Measured properties

formula & method & band gap [eV] \\
\hline
Cs2MnGe3Se8 (orthorhombic) & experiment & 1.74 \\
Nd0.5Sr0.5MnO3 (charge-ordering gap, below about 150 K, zero magnetic field, vacuum tunneling) & experiment & 0.25 \\
GaN (P63mc, wurtzite, gap at the zone centre) & experiment & 3.5 \\
AlSb (0 K) & experiment & 1.7 \\
Bi2Te3 (298 K) & experiment & 0.13 \\
SrTiO3 & experiment & 3.25 \\
ZnS (P63mc, wurtzite, direct, bulk) & experiment & 3.77 \\
SiO2 (amorphous, film, approximate, stated as nearly 9) & experiment & 9.0 \\
ZnTe & experiment & 2.2 \\
SrTiO3 (perovskite, n-type anode, band-gap light photon energy) & experiment & 3.2 \\
MgO & experiment & 7.8 \\
Se (amorphous, effective band gap) & experiment & 2.2 \\
ZnO (P63mc, wurtzite, 300 K) & experiment & 3.4 \\
InSb (F-43m, zincblende, low temperature) & experiment & 0.24 \\
SiC & experiment & 3.26 \\
ZnO (approximate value) & experiment & 3.37 \\
ZnSe (298 K) & experiment & 2.71 \\
Cs8Bi4(P2Se6)5 & experiment & 1.44 \\
CrI3 (bulk, approximate) & experiment & 1.2 \\
GaAs (deduced from exciton absorption edge shape, optical absorption, 21 K) & experiment & 1.52 \\
CuInSe2 (bulk value, approximate) & experiment & 1.04 \\
AgI (P63mc, wurtzite, direct, 4.5 K) & experiment & 3.02 \\
SrTiO3 (cubic perovskite) & experiment & 3.27 \\
SmTe & experiment & 0.65 \\